The bandgap of Ni3Sn4 is 0 eV, as it is metallic. Another example is Ne, with a bandgap of 21.58 eV.